Laboratory data

[experimental] KH2AsO4 (unclamped, along a): static permittivity = 54